Laboratory data

| compound | Seebeck coefficient [μV/K], lab-measured |
|---|---|
| RhSb3 (Im-3, film, 1e+20 carriers per cm³, skutterudite, p-type, annealed film on sapphire, about 90 nm thick, 260 K) | 40 |
| V (polycrystal, 75 K) | 3 |
| ZrN0.97 | -5.9 |
| Pd (older Pb reference scale, 1000 K) | -31.18 |